By experiment, one obtains for Pb0.9955Eu0.0045Se (film, liquid-helium temperature, from magneto-optical band parameters) a band gap of 0.19 eV.
By experiment, one obtains for SiC (F-43m, 3C, indirect) a band gap of 2.42 eV.
Measurements on CaTiO3 (orthorhombic perovskite) yield a band gap of 3.46 eV.
Measurements on InSe (direct, bulk, 298 K) yield a band gap of 1.3 eV.
By experiment, one obtains for GaSb (zincblende, 0 K) a band gap of 0.82 eV.
By experiment, one obtains for TiO2 (approximate, reported values 2.9 to 3.2) a band gap of 3.0 eV.
Measurements on InSb (F-43m, zincblende) yield a band gap of 0.23 eV.
Measurements on SnO2 (before swift heavy ion irradiation) yield a band gap of 3.5 eV.